{"formula": "Fe (Armco iron, 99.75% pure, 200 K)", "source": "measured", "thermal conductivity [W/(m K)]": 81}
{"formula": "Si3N4 (β, individual grain in sintered ceramic, along c)", "source": "measured", "thermal conductivity [W/(m K)]": 180}
{"formula": "C (graphite, along c)", "source": "measured", "thermal conductivity [W/(m K)]": 6}
{"formula": "Ag (99.999% pure, annealed, 300 K)", "source": "measured", "thermal conductivity [W/(m K)]": 410}